Laboratory data

composition & method & bond length [Å] \\
\hline
MgTe (for Mg-Te) & experiment & 2.77 \\
FeF3 (P6/mmm, hexagonal tungsten bronze, for Fe-F, in the basal plane, 4.2 K) & experiment & 1.916 \\
MoS2 (CdX2 type, for Mo-S) & experiment & 2.42 \\
K2OsNCl5 (for Os-N) & experiment & 1.61 \\
TaS3 (P21/m, monoclinic, Ta I-S(1), triangular base, for Ta-S) & experiment & 2.495 \\
Mo6Te8 (R-3, rhombohedral, shortest intracluster distance, within Mo3 triangle, for Mo-Mo) & experiment & 2.7 \\
RbMnCl3(H2O)2 (β, Cl(I) site, longer of two, for Mn-Cl) & experiment & 2.625 \\
Mg2Si2O6 (Pbca, orthopyroxene, shortest M2-O bond (O2B), for Mg-O) & experiment & 1.992 \\
ZnSe (tetrahedrally coordinated structure, for Zn-Se) & experiment & 2.45 \\
Ni(OH)2 (CdX2 type, for Ni-O) & experiment & 2.073 \\
BaCrO3 (P63/mmc, 6H, Cr(1)-O(2), for Cr-O) & experiment & 1.967 \\
SnCl4(SeOCl2)2 (for Se-O) & experiment & 1.73 \\
Mn11Si19 (P-4n2, for Mn-Mn) & experiment & 2.97 \\
Tl4Ge4Se10 (C2/c, Tl4Ge4S10 type, mean, for Ge-Se) & experiment & 2.36 \\
CdGeP2 (I-42d, chalcopyrite, for Ge-P) & experiment & 2.32 \\
Li0.52V2O5 (ε, short vanadyl V=O bond along c, for V-O) & experiment & 1.6 \\
CaCl2(H2O)2 (Pbcn, for Ca-Cl) & experiment & 2.737 \\
AsF5 (axial bond, for As-F) & experiment & 1.719 \\
NaAlSi3O8 (P-1, albite, mean of T1m site, for Si-O) & experiment & 1.608 \\
NaY(SO4)2 (mean over 4 neighbours, S2 site, for S-O) & experiment & 1.5 \\
NbP2S8 (P-4n2, within S2 pairs, for S-S) & experiment & 2.014 \\
ZnSe (F-43m, zincblende, for Zn-Se, 300 K) & experiment & 2.46 \\
FeVO4 (Cmcm, CrVO4-type (FeVO4-II), for Fe-O) & experiment & 2.006 \\
AgF2 (Pbca, for Ag-F) & experiment & 2.09 \\